Reported measurements

compound & method & bulk plasmon energy [eV] \\
\hline
GaAs & experiment & 16 \\